Experimental results

Fe75P15C10 (amorphous, liquid-quenched glass) by measurement -> magnetic order ferromagnetic
Al64Pd15Mn15B6 (icosahedral quasicrystal, ferromagnetic and nonmagnetic Mn atoms coexist) by measurement -> magnetic order ferromagnetic
KFeF4 (quasi-two-dimensional) by measurement -> magnetic order antiferromagnetic
CuCrS2 by measurement -> magnetic order antiferromagnetic
SrVO2H (P4/mmm) by measurement -> magnetic order antiferromagnetic
HoCu2Ge2 by measurement -> magnetic order antiferromagnetic
ErFe4B (CeCo4B type) by measurement -> magnetic order ferrimagnetic
Nd5Fe2B6 by measurement -> magnetic order ferromagnetic
TbVO3 (Pnma, GdFeO3-type perovskite, C-type spin order of V) by measurement -> magnetic order antiferromagnetic
Mn2CoAl (F-43m, inverse Heusler) by measurement -> magnetic order ferrimagnetic
CePt2 (Fd-3m, MgCu2 type) by measurement -> magnetic order antiferromagnetic
Mn1.95Cr0.05Sb (P4/nmm, Cu2Sb type, below exchange inversion, ferrimagnetic above) by measurement -> magnetic order antiferromagnetic